Laboratory data

As measured, Sr1.85La0.15FeMoO6 (I4/m, polycrystal, tetragonal double perovskite, 5 K) is found to have a saturation moment per atom of 0.29 μB. Co (extrapolated to 0 K, 0 K) was studied experimentally, and its saturation moment per atom equals 1.7 μB. Fe0.85Ir0.15 was studied experimentally, and its saturation moment per atom equals 1.7 μB. As measured, Er0.8Pr1.2Co13Mn4 (4.2 K) is found to have a saturation moment per atom of 0.98 μB. As measured, UAsS (P4/nmm, PbFCl type, along c) is found to have a saturation moment per atom of 0.38 μB. Cu2MnAl (Fm-3m, L2_1) was studied experimentally, and its saturation moment per atom equals 1 μB. As measured, Tm (extrapolated to 0 K, 0 K) is found to have a saturation moment per atom of 7.1 μB. As measured, Co (spin part only, orbital moment excluded) is found to have a saturation moment per atom of 1.6 μB. As measured, Gd2Fe14B (tetragonal, 4.2 K) is found to have a saturation moment per atom of 1.1 μB. As measured, Co2FeSi (bulk) is found to have a saturation moment per atom of 1.5 μB. SmIr2 (Fd-3m, MgCu2 type, 0 K) was studied experimentally, and its saturation moment per atom equals 0.1 μB. FeCr2S4 (spinel) was studied experimentally, and its saturation moment per atom equals 0.21 μB. ErFe2H3.9 (powder, at 120 kOe, 4.2 K) was studied experimentally, and its saturation moment per atom equals 0.81 μB. As measured, Ni (low-temperature saturation) is found to have a saturation moment per atom of 0.62 μB. NdFe10Si2 (I4/mmm, ThMn12 type, 77 K) was studied experimentally, and its saturation moment per atom equals 1.5 μB. As measured, Fe3O4 (magnetite, 0 K) is found to have a saturation moment per atom of 0.59 μB. MnSi (spontaneous moment) was studied experimentally, and its saturation moment per atom equals 0.2 μB. As measured, UNi2 (spontaneous moment; literature values differ, 4.2 K) is found to have a saturation moment per atom of 0.023 μB. CuFe2O4 (amorphous, film, rf sputtered, in-plane field 5 kOe, possibly contains ordered clusters, 4.2 K) was studied experimentally, and its saturation moment per atom equals 0.13 μB. Ni (crystalline) was studied experimentally, and its saturation moment per atom equals 0.6 μB. HoCo12B6 (R-3m, at 2 T, 4 K) was studied experimentally, and its saturation moment per atom equals 0.21 μB. As measured, TbCo3B2 is found to have a saturation moment per atom of 1 μB. As measured, Y2Co7B3 is found to have a saturation moment per atom of 0.11 μB. As measured, Zr0.8Hf0.2Zn2 is found to have a saturation moment per atom of 0.093 μB.